Measured properties

Task: give the experimental result for In0.98Mn0.02As (film, cyclotron mass at 36.0 T in quantum limit, not band-edge mass, 298 K).
Answer: hole mass 0.036 m_e

Task: give the experimental result for GaSb (F-43m, zincblende).
Answer: hole mass 0.35 m_e

Q: What hole mass has been measured for GaAs (F-43m, zincblende, heavy hole, along [100])?
A: 0.34 m_e.

Task: give the experimental result for ZnO (P63mc, wurtzite).
Answer: hole mass 0.58 m_e

Task: give the experimental result for Si (density-of-states, 4.2 K).
Answer: hole mass 0.59 m_e

Q: What hole mass has been measured for PbTe (conductivity (electric-susceptibility) mass, doped samples, 300 K)?
A: 0.1 m_e.

Task: give the experimental result for CoSb3 (1.4e+18 carriers per cm³, skutterudite, cyclotron mass, p-type).
Answer: hole mass 0.11 m_e

Task: give the experimental result for SnTe (3.6e+20 carriers per cm³, cyclotron mass, <100> pockets, p-type).
Answer: hole mass 0.094 m_e

Q: What hole mass has been measured for ZnO (P63mc, wurtzite, A and B valence bands, in the basal plane)?
A: 0.59 m_e.

Task: give the experimental result for Ge (density-of-states).
Answer: hole mass 0.3 m_e

Q: What hole mass has been measured for Cu2S (300 K)?
A: 0.7 m_e.

Q: What hole mass has been measured for HgTe (4.6e+18 carriers per cm³, p-type, heavy holes)?
A: 0.6 m_e.

Q: What hole mass has been measured for GaSb (F-43m, zincblende, heavy holes, 4.2 K)?
A: 0.28 m_e.

Task: give the experimental result for PbTe (Fm-3m, rock-salt, longitudinal).
Answer: hole mass 0.31 m_e

Q: What hole mass has been measured for CdSe (in the basal plane)?
A: 0.45 m_e.

Q: What hole mass has been measured for Si (Fd-3m, diamond, density-of-states, heavy and light bands combined)?
A: 0.55 m_e.

Task: give the experimental result for GaSb (along [111], heavy holes).
Answer: hole mass 0.36 m_e

Task: give the experimental result for InP (light holes, 4.2 K).
Answer: hole mass 0.12 m_e

Task: give the experimental result for AlSb (F-43m, zincblende, p-type, heavy holes, 300 K).
Answer: hole mass 0.5 m_e

Q: What hole mass has been measured for GaAs (conductivity, 300 K)?
A: 0.4 m_e.

Q: What hole mass has been measured for GaAs (smallest effective mass)?
A: 0.082 m_e.

Task: give the experimental result for PbS (band edge, transverse, 4 K).
Answer: hole mass 0.075 m_e

Task: give the experimental result for CuInS2.
Answer: hole mass 1.3 m_e

Task: give the experimental result for GaAs (heavy holes, 300 K).
Answer: hole mass 0.47 m_e